Measured properties

compound, source, Pockels coefficient [pm/V]
"LiTaO3 (r51, unclamped)", measured, 20
"Ba2NaNb5O15 (point group mm2, r42, clamped)", measured, 79
"Sr0.75Ba0.25Nb2O6 (at 633 nm, r13, unclamped, absolute value)", measured, 67
"LiIO3 (at 633 nm, hexagonal, r41, clamped)", measured, 1.4
"Ba0.25Sr0.75Nb2O6 (at 633 nm, r51 (= r42))", measured, 42
"Sn2P2S6 (at 633 nm, monoclinic, r111, unclamped, 298 K)", measured, 174
"GaAs (at 1150 nm, cubic (-43m), r41)", measured, 1.43
"CdS (at 3390 nm, hexagonal, r51, unclamped)", measured, 2
"GaAs (F-43m, at 877 nm, zincblende, r41)", measured, 1.86
"Ba0.25Sr0.75Nb2O6 (tetragonal (4mm), r33, low frequency (unclamped))", measured, 1340
"LiNbO3 (at 1047 nm, r13, unclamped, congruent, 298 K)", measured, 8
"GaAs (at 10600 nm, r41, low frequency (unclamped))", measured, 1.6